Measured properties

Q: What density has been measured for Ca4Nb6Si5O24(OH)10(H2O)5 (mongolite, tetragonal, calculated from cell)?
A: 3.51 g/cm³.

Task: give the experimental result for Na6Be2Al2Si16O39(OH)2(H2O)1.5 (leifite, measured specific gravity).
Answer: density 2.57 g/cm³

Q: What density has been measured for Ta2Si (tetragonal)?
A: 13.5 g/cm³.

Q: What density has been measured for MnSeO4(H2O)2 (Pbca, orthorhombic)?
A: 3.006 g/cm³.

Task: give the experimental result for UO2F2.
Answer: density 6.37 g/cm³

Q: What density has been measured for Na4Si4S10 (orthorhombic, experimental density)?
A: 2.09 g/cm³.

Q: What density has been measured for TiB2 (polycrystal, purity > 98%, 1273 K)?
A: 4.39 g/cm³.

Q: What density has been measured for Fe6Ge4Li (C2/m, monoclinic, directly measured, not X-ray density)?
A: 7.1 g/cm³.

Q: What density has been measured for CaAl4?
A: 2.33 g/cm³.

Task: give the experimental result for AgCuSe (P4/nmm, tetragonal).
Answer: density 7.91 g/cm³

Q: What density has been measured for FeWO4 (ferberite, specific gravity, natural mineral)?
A: 7.5 g/cm³.

Task: give the experimental result for NiCl2(H2O)4 (monoclinic, 295 K).
Answer: density 2.217 g/cm³

Q: What density has been measured for Na2SO4(H2O)10 (mirabilite, 297 K)?
A: 1.466 g/cm³.

Task: give the experimental result for MnTiO3 (R-3, ilmenite).
Answer: density 4.596 g/cm³

Task: give the experimental result for Sb2Te3.
Answer: density 6.49 g/cm³

Task: give the experimental result for CrO3 (orthorhombic).
Answer: density 2.82 g/cm³